Experimental results

By experiment, one obtains for MgAl2(SO4)4(H2O)22 (pickeringite) a monoclinic angle β of 95 °.
Measurements on Ce(SeO3)2 yield a monoclinic angle β of 107 °.
Measurements on Ca2FeReO6 (powder, monoclinic double perovskite) yield a monoclinic angle β of 90 °.
Measurements on K2ZrSi2O7 (khibinskite) yield a monoclinic angle β of 116 °.
By experiment, one obtains for Y4Al2O9 (YAM, monoclinic) a monoclinic angle β of 109 °.
By experiment, one obtains for Ag3InF6 (cryolite type) a monoclinic angle β of 92 °.
By experiment, one obtains for K2Cu(H2O)6(SO4)2 (cyanochroite) a monoclinic angle β of 104 °.
By experiment, one obtains for MgWO4 (wolframite type) a monoclinic angle β of 90 °.
By experiment, one obtains for TlSnSe2 (monoclinic) a monoclinic angle β of 102 °.
Measurements on In6S7 (monoclinic) yield a monoclinic angle β of 108 °.
Measurements on CaMgSiO4 (monticellite, chromium-doped) yield a monoclinic angle β of 90 °.
By experiment, one obtains for BaAl2Si2O8 (paracelsian, 298 K) a monoclinic angle β of 90 °.
Measurements on ZrO2 (monoclinic, 298 K) yield a monoclinic angle β of 99 °.
By experiment, one obtains for MgHPO4(H2O)7 (phosphorrösslerite) a monoclinic angle β of 95 °.
Measurements on Al2(PO4)(VO4)(H2O)6 (metaschoderite) yield a monoclinic angle β of 79 °.
By experiment, one obtains for (NH4)2Te4O9 a monoclinic angle β of 117 °.
Measurements on S4N4(SO3F)2 yield a monoclinic angle β of 109 °.
Measurements on NaMnF4(H2O)3 (C2/c setting, 298 K) yield a monoclinic angle β of 104 °.
By experiment, one obtains for Ca10(PO4)6Cl2 (monoclinic chlorapatite, P21/a setting) a monoclinic angle β of 120 °.
By experiment, one obtains for Ca3Fe4(OH)6(H2O)3(AsO4)4 (arseniosiderite) a monoclinic angle β of 96 °.
Measurements on Ba2Ce(CO3)3F (kukharenkoite-(Ce)) yield a monoclinic angle β of 107 °.
Measurements on Fe2Al4O2(SiO4)2(OH)4 (chloritoid 2M2) yield a monoclinic angle β of 102 °.
By experiment, one obtains for NaZn(BH4)3 (powder, P21/c, 298 K) a monoclinic angle β of 102 °.
By experiment, one obtains for AuAl (distorted MnP type, monoclinic) a monoclinic angle β of 93 °.
By experiment, one obtains for AgFeP2O7 (NaFeP2O7 (II) type) a monoclinic angle β of 112 °.
Measurements on Hg9P5I6 yield a monoclinic angle β of 120 °.
Measurements on Fe3Se4 (monoclinic vacancy-ordered NiAs-derived structure) yield a monoclinic angle β of 92 °.
Measurements on Ca(H2PO2)2 (monoclinic) yield a monoclinic angle β of 102 °.
By experiment, one obtains for FeAsS (arsenopyrite type, 298 K) a monoclinic angle β of 112 °.
By experiment, one obtains for Cr(OH)SO4(H2O) a monoclinic angle β of 94 °.
By experiment, one obtains for SrCuP2O7 (form I, alpha-Ca2P2O7 type) a monoclinic angle β of 91 °.
Measurements on Cs2GaH3(P2O7)2 yield a monoclinic angle β of 97 °.